[experimental] Nb3Sn (film, tin-vapour-diffused film on sapphire, 0.56 um thick): superconducting temperature = 18 K
[experimental] HgBa2Ca2Cu3O8.2 (Hg-1223, approximate maximum versus oxygen content, excess oxygen about 0.2): superconducting temperature = 135 K
[experimental] Sn4As3: superconducting temperature = 1.2 K
[experimental] YBa2Cu3O6.35 (orthorhombic): superconducting temperature = 18 K
[experimental] YBa2Cu3O7 (orthorhombic Y123 type, oxygen content 7-x): superconducting temperature = 93.4 K
[experimental] Hg (rhombohedral, zero magnetic field): superconducting temperature = 4.167 K
[experimental] Li0.19ZrNBr: superconducting temperature = 13 K
[experimental] Nb3Al (Pm-3n, A15, highest reported value): superconducting temperature = 18.8 K
[experimental] (Mo0.8Ru0.2)80P20 (amorphous, metallic glass): superconducting temperature = 7.31 K
[experimental] Pr0.25Na0.75Fe2As2 (I4/mmm, ThCr2Si2 type): superconducting temperature = 25 K
[experimental] Bi (film, approximate value): superconducting temperature = 6 K
[experimental] GaSb (annealed, metallic superconducting form): superconducting temperature = 4.24 K
[experimental] UPt3 (hexagonal, upper of two superconducting transitions): superconducting temperature = 0.5 K
[experimental] Bi2Sr2Ca2Cu3O10 (approximate): superconducting temperature = 120 K
[experimental] Al (film, maximum reported for thin films): superconducting temperature = 5.8 K
[experimental] In: superconducting temperature = 3.433 K
[experimental] Hg0.75Mo0.25Ba2CuO4 (1201, midpoint, as-synthesised): superconducting temperature = 66 K
[experimental] YBa1.6La0.4Cu3O7 (oxygen content nominal, slightly above 7): superconducting temperature = 40 K
[experimental] Tl2Ba2CaCu2O8 (polycrystal, Tl-2212): superconducting temperature = 107 K
[experimental] Br3Mo6Se5 (R-3, Mo6PbS8 type): superconducting temperature = 7.1 K
[experimental] Eu0.85La0.15FeAs2 (P21/m, 112-type, P21/m): superconducting temperature = 11 K
[experimental] CaBaLaCu3O7 (tetragonal, approximate, single-phase composition disputed): superconducting temperature = 80 K
[experimental] HgBa2CuO4.01 (powder, vacuum reduced, underdoped): superconducting temperature = 61 K
[experimental] Sc13C10 (cubic): superconducting temperature = 8.5 K